Measured properties

According to lab measurements, KNO3 (upper Curie point) has a ferroelectric Curie temperature of 124 °C.

According to lab measurements, K0.5Na0.5NbO3 (ceramic, 1 mol% La added, transition to cubic) has a ferroelectric Curie temperature of 342 °C.

In the laboratory, Bi0.5K0.5TiO3 (perovskite) shows a ferroelectric Curie temperature of 380 °C.

According to lab measurements, SrBi4Ti4O15 has a ferroelectric Curie temperature of 520 °C.

In the laboratory, Bi4Ti2.975W0.025O12.025 (with 0.2 wt% Cr2O3 added) shows a ferroelectric Curie temperature of 658 °C.

According to lab measurements, Ba0.99Ta0.01Ti0.995Zn0.005O3 (ceramic, tetragonal perovskite, approximate, 95% dense, nominal composition) has a ferroelectric Curie temperature of 123 °C.

In the laboratory, Ba6Ti2Nb8O30 (tungsten bronze type) shows a ferroelectric Curie temperature of 245 °C.

In the laboratory, BaTiO3 (perovskite, approximate, cubic to tetragonal transition) shows a ferroelectric Curie temperature of 120 °C.